formula & method & electron mobility [cm²/(V s)] \\
\hline
GaN (film, 6.9e+16 carriers per cm³, n-type, HVPE film on sapphire, Hall, 300 K) & experiment & 850 \\
PbSe (approximate, 290 K) & experiment & 1200 \\
CdGeP2 (I-42d, chalcopyrite, 300 K) & experiment & 100 \\
ZnS (cubic, -43m, undoped, 300 K) & experiment & 165 \\